composition, source, unit cell
"MoGe2 (tetragonal, high-temperature modification)", experimental, "a = 3.313 Å, c = 8.195 Å"
"Ba0.5K0.5BiO2.465 (polycrystal, cubic perovskite, oxygen-deficient, annealed in N2)", experimental, a = 4.323 Å
"ZrN (Fm-3m, NaCl type)", experimental, a = 4.585 Å
"Na2NiAlF7 (orthorhombic weberite type, 298 K)", experimental, "a = 7.074 Å, b = 10.038 Å, c = 7.315 Å"
"Fe0.625Ni0.375 (Fm-3m, powder, fcc (γ), after annealing, single-phase, 298 K)", experimental, a = 3.598 Å
"ZnAl2O4 (Fd-3m, spinel)", experimental, a = 8.099 Å
"Zr0.7721Yb0.2279O1.88605 (Fm-3m, fluorite)", experimental, a = 5.136 Å
Pb2Fe2O5 (tetragonal), experimental, "a = 7.79 Å, c = 15.85 Å"
NiAs (hexagonal), experimental, "a = 3.619 Å, c = 5.049 Å"
Ca0.35Fe0.65SiO3 (clinopyroxene), experimental, "a = 9.812 Å, b = 9.049 Å, c = 5.233 Å"
"BeCu (γ″, monoclinic, intermediate phase during precipitation)", experimental, "a = 2.54 Å, b = 2.54 Å, c = 3.24 Å"
"YbAgCu4 (F-43m, AuBe5 type)", experimental, a = 7.07 Å
"Mn (I4/mmm, γ (A6), face-centred tetragonal cell; phase listed as stable above 1191 C)", experimental, "a = 3.77 Å, c = 3.52 Å"
"H2O (ice VI, quenched, metastable at 1 atm, 98 K)", experimental, "a = 6.27 Å, c = 5.79 Å"
"InMg3 (hR16, composition In21Mg79)", experimental, "a = 6.323 Å, c = 31.06 Å"
"C60 (fullerene, 300 K)", experimental, a = 14.152 Å
Pd6In3As (rhombohedral), experimental, "a = 8.842 Å, c = 21.601 Å"
"Sr4IrO6 (R-3c, K4CdCl6 type)", experimental, "a = 9.74 Å, c = 11.9 Å"
RuAl2 (C54), experimental, "a = 7.99 Å, b = 4.71 Å, c = 8.76 Å"
Ni5P4 (Ni5P4 type), experimental, a = 6.799 Å
"LiAlSi2N4 (powder, orthorhombic, wurtzite-type superstructure)", experimental, "a = 9.26 Å, b = 5.333 Å, c = 4.869 Å"
RbInSnSe4 (cubic), experimental, a = 13.973 Å
(NH4)3Ir(NO2)6 (J2_1 or related), experimental, a = 10.75 Å
"AgCd (Pm-3m, B2 (CsCl type))", experimental, a = 3.325 Å